Laboratory data

[measured] C (Fd-3m, diamond, donor, deep level, for N): defect level below the conduction band = 1.7 eV
[measured] SiC (P63mc, film, 6H, proposed assignment, one of the nonequivalent sites, N-doped epilayer, irradiated, for Si vacancy): defect level below the conduction band = 0.62 eV
[measured] Si (donor, for K): defect level below the conduction band = 0.26 eV
[measured] Ge (for Co): defect level below the conduction band = 0.31 eV
[measured] GaP (isoelectronic trap, Cd on Ga site, O on P site, for Cd-O pair): defect level below the conduction band = 0.4 eV
[measured] GaN (donor, created by irradiation, for N vacancy): defect level below the conduction band = 0.06 eV
[measured] Ge (acceptor, third level of substitutional Cu, for Cu): defect level below the conduction band = 0.26 eV
[measured] Ge (substitutional, 2-/3- transition, dislocated Ge, for Cu): defect level below the conduction band = 0.26 eV
[measured] SnO2 (donor, approximate, for Sn interstitial): defect level below the conduction band = 0.06 eV
[measured] GaP (isoelectronic trap, for Zn-O nearest-neighbour pair): defect level below the conduction band = 0.3 eV
[measured] GaAs (donor, for Ge): defect level below the conduction band = 0.0059 eV
[measured] GaAs (single donor, interstitial, for Cu): defect level below the conduction band = 0.07 eV
[measured] Ge (donor, singlet ground state, for Bi): defect level below the conduction band = 0.012 eV
[measured] Si (for Re): defect level below the conduction band = 0.17 eV
[measured] Si (donor, substitutional, approximate value, for P): defect level below the conduction band = 0.05 eV
[measured] GaAs (donor, low concentration, for S): defect level below the conduction band = 0.006 eV
[measured] Ge (donor, (0/+), M2/M3 centres, for self-interstitial): defect level below the conduction band = 0.12 eV
[measured] Si (acceptor, interstitial Hf, doped in the melt, for Hf): defect level below the conduction band = 0.1 eV
[measured] Si (donor, optical ionisation energy, at liquid helium temperature, about 1e16 dopants per cm3, for Sb): defect level below the conduction band = 0.043 eV
[measured] SiC (donor, about 1e19 donors per cm3, for N): defect level below the conduction band = 0.08 eV
[measured] Si (n-type, for Fe-Pd pair (interstitial Fe, substitutional Pd)): defect level below the conduction band = 0.32 eV
[measured] SiC (P63mc, 6H, donor, for V): defect level below the conduction band = 1.5 eV
[measured] GaAs (acceptor, Cr2+/Cr3+ level, substitutional, optical threshold, for Cr, 80 K): defect level below the conduction band = 0.74 eV
[measured] C (diamond, donor, substitutional N, photoionisation energy, CVD-grown, for N): defect level below the conduction band = 2.2 eV
[measured] GaAs (donor, attributed to interstitial Cu, for Cu): defect level below the conduction band = 0.07 eV
[measured] GaSb (donor, for Se, 77 K): defect level below the conduction band = 0.07 eV
[measured] Ge (acceptor, approximate, grown-in dislocations, for dislocation): defect level below the conduction band = 0.15 eV
[measured] Si (labelled D (electron trap), implanted impurity, for Ba): defect level below the conduction band = 0.28 eV
[measured] Ge (electron trap, electron-irradiated oxygen-doped material, for oxygen-related defect): defect level below the conduction band = 0.25 eV
[measured] Si (-/0 transition, emission activation energy, for arsenic-vacancy pair): defect level below the conduction band = 0.47 eV
[measured] CdTe (donor, listed as V_Te+, for Te vacancy): defect level below the conduction band = 0.023 eV
[measured] Si (donor, substitutional, ion-implanted, annealed 700-800 C, for Sb): defect level below the conduction band = 0.039 eV